CaTe (Fm-3m, rock-salt) by measurement -> bulk modulus 42 GPa